Laboratory data

As measured, W2C (P63/mmc, L'3 type) is found to have a unit cell of a = 2.992 Å, c = 4.722 Å.
PrFeO3 (GdFeO3 type) was studied experimentally, and its unit cell equals a = 5.48 Å, b = 7.79 Å, c = 5.58 Å.